Values from experiment

Q: What density has been measured for CsZnErSe3 (orthorhombic, X-ray density from lattice parameters, 153 K)?
A: 5.66 g/cm³.

Task: give the experimental result for AlO(OH) (kayserite).
Answer: density 3.385 g/cm³

Task: give the experimental result for CdS (P63mc, greenockite, specific gravity of mineral).
Answer: density 4.77 g/cm³

Q: What density has been measured for Sr2GeSe4 (orthorhombic, calculated from lattice parameters)?
A: 4.66 g/cm³.

Task: give the experimental result for YMnO3 (hexagonal).
Answer: density 5.14 g/cm³

Q: What density has been measured for Zr (specific gravity, commercial purity)?
A: 6.5 g/cm³.

Q: What density has been measured for TaC (theoretical density)?
A: 14.37 g/cm³.

Q: What density has been measured for Ag0.841Mn0.159?
A: 9.5 g/cm³.

Task: give the experimental result for Cu2ZnSnSe4 (tetragonal, experimental).
Answer: density 5.68 g/cm³

Task: give the experimental result for Ca2MgSi2O7 (akermanite, mineral specific gravity).
Answer: density 2.94 g/cm³

Q: What density has been measured for Ba(Ho0.5Ta0.5)O3 (perovskite-type)?
A: 7.908 g/cm³.

Task: give the experimental result for Ca3(PO4)2 (beta, 298 K).
Answer: density 3.14 g/cm³